compound, source, unit cell
Al(OH)3 (bayerite), measured, "a = 5.062 Å, b = 8.671 Å, c = 4.713 Å"
"Ga2Lu3 (I4/mcm, Ga2Gd3 type)", measured, "a = 11.211 Å, c = 14.38 Å"
FePO4(H2O)2 (monoclinic P21/n), measured, "a = 5.307 Å, b = 9.755 Å, c = 8.675 Å"
"Ir3Sn7 (Im-3m, Ir3Sn7 type (D8f))", measured, a = 9.36 Å